- Cd0.3Pt3O4 (conductivity, 298 K): resistivity (lab-measured) 10000 μΩ cm
- Ru (residual resistivity subtracted, 300 K): resistivity (lab-measured) 7.43 μΩ cm
- Ni0.66Co0.34 (film, electrodeposited from sulfate solution, 293 K): resistivity (lab-measured) 13 μΩ cm
- Bi (conductivity, 87 K): resistivity (lab-measured) 40.78 μΩ cm
- Tb (at normal temperature, along c): resistivity (lab-measured) 101 μΩ cm
- Cr (bcc, 293 K): resistivity (lab-measured) 12.9 μΩ cm
- CrB2 (hexagonal): resistivity (lab-measured) 56 μΩ cm
- Tb (273 K): resistivity (lab-measured) 110 μΩ cm
- Pd (conductivity, very pure, 273 K): resistivity (lab-measured) 10.2 μΩ cm
- Cu (oxygen-free high-conductivity copper, 273 K): resistivity (lab-measured) 1.56 μΩ cm
- FeSi2 (α, 298 K): resistivity (lab-measured) 455 μΩ cm
- NiAl (cubic): resistivity (lab-measured) 22 μΩ cm
- Cu0.890Al0.110 (5 wt% Al, 273 K): resistivity (lab-measured) 9.43 μΩ cm
- Os (polycrystal, cph, ideal resistivity, residual subtracted, 273 K): resistivity (lab-measured) 8.35 μΩ cm
- Cu (273 K): resistivity (lab-measured) 1.56 μΩ cm
- Cu0.978Ni0.022 (composition converted from weight percent): resistivity (lab-measured) 4.99 μΩ cm
- Hf (bulk): resistivity (lab-measured) 30.6 μΩ cm
- Sn (electrical conductivity, 298 K): resistivity (lab-measured) 11.4 μΩ cm
- Mg (conductivity, free of zinc, 273 K): resistivity (lab-measured) 4.35 μΩ cm
- PtSi (film, electron-beam reacted thin film, about 1670 A): resistivity (lab-measured) 27.9 μΩ cm
- Pd (conductivity, rounded to integer): resistivity (lab-measured) 10 μΩ cm
- Pb (fcc, 293 K): resistivity (lab-measured) 20 μΩ cm
- Fe (near room temperature, 298 K): resistivity (lab-measured) 9.71 μΩ cm
- Bi (heading says room temperature, text says near 0 C, along c): resistivity (lab-measured) 143 μΩ cm
- Au (conductivity, ideal phonon-limited part, 300 K): resistivity (lab-measured) 2.2 μΩ cm
- Ni0.7Co0.3 (film, approximate, varies with thickness and deposition, 293 K): resistivity (lab-measured) 26 μΩ cm
- Ru (293 K): resistivity (lab-measured) 6.71 μΩ cm
- Ti (hexagonal, ideal (bulk) value): resistivity (lab-measured) 42 μΩ cm
- Ag (under normal conditions): resistivity (lab-measured) 1.617 μΩ cm
- Pt0.647Ir0.353 (formula converted from nominal weight percent): resistivity (lab-measured) 36 μΩ cm
- Mo (pure bulk, 300 K): resistivity (lab-measured) 5.52 μΩ cm
- Zr (commercial purity, typical value, 298 K): resistivity (lab-measured) 41 μΩ cm